composition, source, smallest direct gap [eV]
Sb2S3 (optical absorption), measured, 1.72
"GaP (F-43m, zincblende, at zone centre, 300 K)", measured, 2.78
"Ba2NaNb5O15 (undoped polydomain crystal, grown from Na-poor composition, optical absorption)", measured, 3.65
AlAs, measured, 3.1
"Al0.532In0.468P (lattice-matched to GaAs, 298 K)", measured, 2.53
"As2S3 (strong direct-transition edge, optical absorption, 10 K)", measured, 2.9
"AlSb (F-43m, zincblende, 300 K)", measured, 2.2
AlAs (298 K), measured, 2.83
"Mo0.6W0.4Se2 (A exciton transition energy, exciton binding not added, piezoreflectance, 300 K)", measured, 1.55
GaS (77 K), measured, 3.05
"BaSe (at X, 2 K)", measured, 3.66
"AlAs (F-43m, zincblende, 298 K)", measured, 3.11
GaP (first direct optical transition), measured, 2.76
"In2S3 (β, n-type, probably forbidden transition, absorption, 300 K)", measured, 2.03
"CdIn2Se4 (β, unpolarized, absorption, 300 K)", measured, 1.49
"CdO (thermoreflectance, 100 K)", measured, 2.28
"GaP (F-43m, sphalerite, 0 K)", measured, 2.87
"FeSi2 (β, optical measurements, 77 K)", measured, 0.87
"PtSb2 (Pa-3, cubic)", measured, 0.4
"ZnSiP2 (I-42d, thermoreflection, 80 K)", measured, 3.03
AlAs, measured, 3.02
"Pb0.9Mn0.1Te (Fm-3m, 6.5e+17 carriers per cm³, NaCl type, p-type, optical, 298 K)", measured, 0.49
AlSb, measured, 2.2
Si (at the Gamma point), measured, 3.4
AlAs, measured, 2.98
GaS (hexagonal), measured, 3.05
"PbS (Fm-3m, rocksalt, 300 K)", measured, 0.41
"Si (at zone centre, 0 K)", measured, 3.43
"ZrO2 (film, tetragonal, 5 nm layers in Al2O3 nanolaminate, Al2O3 absorption subtracted, optical transmission and reflection)", measured, 5.87
"AlAs (Γ valley, extrapolated to 0 K, 0 K)", measured, 3.1
"AlAs (at Gamma, 300 K)", measured, 3.1